Reported measurements

composition, source, superconducting temperature [K]
"Ta (film, thin film)", measured, 4.5
"La1.85Sr0.15CuO4 (214, approximate value, near optimum doping)", measured, 40
"MoRe3 (I-43m, A12)", measured, 9.2
LaBa2Cu3O7 (approximate; oxygen content 7-delta), measured, 98
Ta10Mo5W30Re35Ru20C16 (β-Mn type), measured, 5.4
Bi2Sr2Ca2Cu3O10, measured, 120
HfGe2, measured, 2.2
"Cu0.12Bi2Se3 (Cu-intercalated, Cu content 0.12 to 0.15)", measured, 3.8
"Ni0.1Zr0.9 (P63/mmc, A3)", measured, 1.5
"Mo5RuTe8 (R-3, Chevrel phase, approximate value)", measured, 2
"Nb (film, rf sputtered, 60 nm thick, resistivity ratio 1.94)", measured, 7.8
"La1.84Sr0.16CuO4 (I4/mmm, K2NiF4 type)", measured, 38
"Nb3Pt (Pm-3n, A-15)", measured, 11
HgBa2CuO4 (approximate maximum value), measured, 94
"InSb (β-Sn type, high-pressure phase retained at 1 bar, made at 30 kbar)", measured, 2.1
GaSr2Ca2Cu3O9 (Ga-1223), measured, 70
Nb0.478Zr0.262Ta0.260 (bcc), measured, 9.9
Tl2Sr2CaCu2O8 (onset), measured, 61
Hg2Mg (tI6 (MoSi2)), measured, 4
"Tl0.5Pb0.5Sr2Ca0.8Y0.2Cu2O7 (P4/mmm, tetragonal, maximum against Y content)", measured, 108
Na2CsC60, measured, 12
Th3Al2 (tetragonal), measured, 2.6
LaFePO (approximate value), measured, 6
NbRh (CrFe type (sigma)), measured, 4.1